Measured properties

Mn0.75Co0.25O | measured | Néel temperature 165 K
PrFeAsO (Fe sublattice ordering, undoped parent) | measured | Néel temperature 136 K
CsFeF4 | measured | Néel temperature 160 K
NdGa2 (P6/mmm, AlB2 type) | measured | Néel temperature 14 K
Sm0.1Ca0.6Sr0.3MnO3 (Pnma, G-type AFM, minority phase (about 5% of volume)) | measured | Néel temperature 70 K
VBr2 (P-3m1, CdI2 type) | measured | Néel temperature 29.5 K
CePd2Si2 (I4/mmm, ThCr2Si2 type, approximate, ambient pressure) | measured | Néel temperature 10 K
RbFeF4 | measured | Néel temperature 133 K